Band-gap energy
- cadmium(II) telluride: 1.48 eV
- copper indium telluride (CuInTe2): 0.95 eV